{"formula": "U(SO4)2", "source": "lab-measured", "Curie-Weiss temperature [K]": -140}
{"formula": "Mn3Mo3C (η-carbide type)", "source": "lab-measured", "Curie-Weiss temperature [K]": -65}
{"formula": "MnAu3", "source": "lab-measured", "Curie-Weiss temperature [K]": 200}
{"formula": "Mn2Ga (h, 1113 to 1163 K)", "source": "lab-measured", "Curie-Weiss temperature [K]": -953}
{"formula": "Mn0.005Cu0.995 (approximate, spin-glass alloy)", "source": "lab-measured", "Curie-Weiss temperature [K]": 0}
{"formula": "MnP (Curie-Weiss fit 420-660 K)", "source": "lab-measured", "Curie-Weiss temperature [K]": 344}
{"formula": "MgCr2O4 (spinel)", "source": "lab-measured", "Curie-Weiss temperature [K]": -350}
{"formula": "CeNi4B (modified Curie-Weiss fit)", "source": "lab-measured", "Curie-Weiss temperature [K]": -7.7}
{"formula": "CeZnSi (P6/mmm, AlB2 type)", "source": "lab-measured", "Curie-Weiss temperature [K]": 12}
{"formula": "TmN (Fm-3m, NaCl type)", "source": "lab-measured", "Curie-Weiss temperature [K]": -18}
{"formula": "Bi0.5Sr0.35Pb0.15Fe0.5Cr0.25Nb0.25O3 (double perovskite)", "source": "lab-measured", "Curie-Weiss temperature [K]": 320}
{"formula": "HoSb (Fm-3m)", "source": "lab-measured", "Curie-Weiss temperature [K]": -2.4}
{"formula": "Ce (γ, fit 90-293 K)", "source": "lab-measured", "Curie-Weiss temperature [K]": -42}
{"formula": "MnCrF5", "source": "lab-measured", "Curie-Weiss temperature [K]": -16}
{"formula": "Y3Co11B4", "source": "lab-measured", "Curie-Weiss temperature [K]": 351}
{"formula": "MnSe2 (Pa-3, pyrite)", "source": "lab-measured", "Curie-Weiss temperature [K]": -480}